| formula | Curie temperature [°C], lab-measured |
|---|---|
| Li0.5Fe2.5O4 (Fd-3m, spinel) | 670 |
| Fe7S8 (monoclinic pyrrhotite, natural sample) | 315 |
| Eu0.85Tm2.15Fe4.45Ga0.55O12 (film, garnet) | 215 |
| Fe2.4Ti0.6O4 (titanomagnetite) | 150 |
| Ni0.975Co0.025Mn0.02Fe1.7Al0.3O4 (polycrystal) | 460 |
| Ni0.857Be0.143 (approximate, quenched solid solution before aging) | 40 |
| Fe2O3 (powder, gamma, inverse spinel) | 675 |
| La0.75Sr0.25MnO3 | 80 |